Reported measurements

As measured, Hg0.78Cd0.22Te (p-type, with Al) is found to have a Schottky barrier for holes of 0.071 eV.

PbTe (p-type, with Zn) was studied experimentally, and its Schottky barrier for holes equals 0.27 eV.

As measured, GaAs (vacuum cleaved, with Au, 77 K) is found to have a Schottky barrier for holes of 0.46 eV.

AlSb (interface Fermi level relative to valence-band maximum, with Au) was studied experimentally, and its Schottky barrier for holes equals 0.55 eV.

GaN (chemically cleaned, air-exposed surface, with Au) was studied experimentally, and its Schottky barrier for holes equals 1.9 eV.

As measured, Si (p-type Si, optical barrier, with NiSi) is found to have a Schottky barrier for holes of 0.4 eV.

As measured, Si (p-type Si, polycrystalline metal; C-V value slightly higher, with Er) is found to have a Schottky barrier for holes of 0.68 eV.

Si ((001) face, epitaxial silicide, laterally homogeneous, with PtSi) was studied experimentally, and its Schottky barrier for holes equals 0.25 eV.

InP ((110) face, p-type, chemically etched surface, with Cu, 300 K) was studied experimentally, and its Schottky barrier for holes equals 0.85 eV.

Si (p-type Si, not corrected for image force, with Er) was studied experimentally, and its Schottky barrier for holes equals 0.68 eV.

Cu2O (p-type, with Cu) was studied experimentally, and its Schottky barrier for holes equals 0.75 eV.

GaP (with Al) was studied experimentally, and its Schottky barrier for holes equals 1.2 eV.

Si (p-type, with Au) was studied experimentally, and its Schottky barrier for holes equals 0.34 eV.

As measured, C (Fd-3m, diamond, p-type, with Au) is found to have a Schottky barrier for holes of 1.4 eV.

As measured, SiC (P63mc, 6H, p-type, with W, 473 K) is found to have a Schottky barrier for holes of 1.7 eV.

As measured, BN (cubic, p-type, with Au) is found to have a Schottky barrier for holes of 3.1 eV.

GaP (excess group-V element expected at interface, with Au) was studied experimentally, and its Schottky barrier for holes equals 0.96 eV.

Si (p-type, approximate, with Ti, 300 K) was studied experimentally, and its Schottky barrier for holes equals 0.61 eV.

GaAs (vacuum-cleaved surface, with Ag, 77 K) was studied experimentally, and its Schottky barrier for holes equals 0.44 eV.

Si (p-type, silicide photodiode detector, with Pd2Si) was studied experimentally, and its Schottky barrier for holes equals 0.34 eV.

Si (p-type Si, with Au) was studied experimentally, and its Schottky barrier for holes equals 0.3 eV.

As measured, GaP (interface Fermi level above valence band maximum, with Au) is found to have a Schottky barrier for holes of 0.94 eV.

GaAs (p-type, vacuum-cleaved surface, with Al, 300 K) was studied experimentally, and its Schottky barrier for holes equals 0.63 eV.

HgI2 (with Pd) was studied experimentally, and its Schottky barrier for holes equals 1.1 eV.

As measured, Si (p-type, with Au) is found to have a Schottky barrier for holes of 0.35 eV.

C (Fd-3m, diamond, hydrogen-terminated surface, ohmic characteristics, with Au) was studied experimentally, and its Schottky barrier for holes equals 0.1 eV.

Si (p-type) was studied experimentally, and its Schottky barrier for holes equals 0.32 eV.

As measured, Si ((100) face, p-type, polycrystalline contact, with Tb) is found to have a Schottky barrier for holes of 0.64 eV.

As measured, Si ((111) face, p-type, cleaved surface, with Ag) is found to have a Schottky barrier for holes of 0.37 eV.

InP (vacuum cleaved, with Au, 300 K) was studied experimentally, and its Schottky barrier for holes equals 0.76 eV.

As measured, SiC (P63mc, (0001) face, 4H, annealed at 300 C, ideality factor 1.29, with Au) is found to have a Schottky barrier for holes of 1.3 eV.

SiC (P63mc, 6H, p-type, with Ag) was studied experimentally, and its Schottky barrier for holes equals 1.1 eV.